Values from experiment

composition, source, refractive index
"LiNbO3 (R3c, at 600 nm, 0.5 wt% MgO added, in the basal plane, 298 K)", experimental, 2.3002
"Ca12Al14O33 (at 589 nm, cubic)", experimental, 1.608
"Ca2B5SiO9(OH)5 (at 589 nm, howlite, monoclinic mineral)", experimental, 1.596
"Ca4Al2O6Cl2(H2O)10 (at 589 nm, hexagonal, in the basal plane)", experimental, 1.552
"CaCO3 (Pnma, at 486 nm, aragonite, middle principal value)", experimental, 1.69
"Na2Ca2Si3O9 (at 589 nm, along c)", experimental, 1.599
"Ca(UO2)3(CO3)4(H2O)3 (at 589 nm, fontanite, middle principal value)", experimental, 1.69
"Si3N4 (amorphous, film, at 600 nm)", experimental, 2.01
"SbNbO4 (at 589 nm, stibiocolumbite, middle principal value)", experimental, 2.44
"Si7N3 (amorphous, film, at 1550 nm, telecom C-band, silicon-rich nitride waveguide)", experimental, 3.1
"SrF2 (at 404.6 nm, 288 K)", experimental, 1.4461
"KFe3AlSi3O10(OH)2 (at 589 nm, biotite, possibly about 6% Al in octahedral sites, greatest principal value, 298 K)", experimental, 1.684
"SiC (P63mc, at 691 nm, 6H, in the basal plane)", experimental, 2.6243
"Pt(NH3)2ClNO2 (at 589 nm, trans isomer, greatest principal value)", experimental, 1.79
"SnO2 (P42/mnm, at 589 nm, cassiterite, yellow light, in the basal plane)", experimental, 1.9966
"ZnSO4(H2O)7 (at 486 nm, greatest principal value)", experimental, 1.4897